Cu2SrSiS4 (trigonal) by measurement -> band gap 3.04 eV
Ga0.51In0.49P (film, 100 A superlattice barrier layers, electrolyte electroreflectance, 298 K) by measurement -> band gap 1.95 eV
ZnO (film, hexagonal, grown by ILGAR, (002) oriented) by measurement -> band gap 3.38 eV
Fe2O3 (maghemite) by measurement -> band gap 2.03 eV
CuInSe2 (film, solar cell absorber, average in depletion region, external quantum efficiency) by measurement -> band gap 0.99 eV
In0.72Ga0.28As0.62P0.38 (F-43m, zinc blende, direct, on InP, 300 K) by measurement -> band gap 0.95 eV
SiC (hexagonal, 0 K) by measurement -> band gap 3.0 eV
InN (F-43m, zincblende, direct) by measurement -> band gap 0.61 eV